Values from experiment

In the laboratory, Tl2Ba2CuO6 (Tl2201, tetragonal) shows a unit cell of a = 3.87 Å, c = 23.24 Å.
According to lab measurements, Cu2Mg2(PO4)2(OH)2(H2O)5 (nissonite) has a unit cell of a = 22.523 Å, b = 5.015 Å, c = 10.506 Å.
According to lab measurements, FeWO4 has a unit cell of c = 4.968 Å.
In the laboratory, ZrH2 (body-centred tetragonal) shows a unit cell of a = 3.527 Å, c = 4.476 Å.
According to lab measurements, Ag1.55Cu0.45S (form I (cubic, Z=4), 573 K) has a unit cell of a = 6.11 Å.
In the laboratory, KAl2AlSi3O10(OH)2 (muscovite, monoclinic) shows a unit cell of a = 5.203 Å, b = 8.995 Å, c = 20.03 Å.
According to lab measurements, Na3.12K0.17Ca1.85Mg0.03Sr0.02Ba0.01Al7.06Fe0.06Si40.89O96(H2O)25.96 (mordenite, natural hydrated mineral, analysed composition) has a unit cell of a = 18.1 Å, b = 20.446 Å, c = 7.511 Å.
According to lab measurements, Eu2Nb5O9 (P4/mmm) has a unit cell of a = 4.138 Å, c = 12.037 Å.